Laboratory data

CuFe4(SO4)6(OH)2(H2O)20 (P-1, cuprocopiapite, calculated from X-ray cell) | experimental | density 2.23 g/cm³
Ga0.27In0.73P0.40As0.60 (F-43m, zincblende) | experimental | density 5.26 g/cm³
Mo (initial density of shock-test samples) | experimental | density 10.2 g/cm³
LiGaO2 (mm2) | experimental | density 4.19 g/cm³
NiFe0.95Ga0.30Al0.75O4 (Fd-3m, spinel) | experimental | density 5.22 g/cm³
B (crystalline lumps, 99.5% purity) | experimental | density 2.31 g/cm³
Ag2.66Hg2Sn1.34Se6 (orthorhombic, calculated from X-ray lattice parameters) | experimental | density 6.914 g/cm³
Pd (printed as specific gravity) | experimental | density 12 g/cm³